Values from experiment

## BaFeO2.95 (hexagonal, for Fe, 4 K)
Experimental results
hyperfine field: 255 kOe

## La1.85Sr0.15CuO4 (approximate, below 1 K, electric-field gradient neglected, for Cu)
Experimental results
hyperfine field: 30 kOe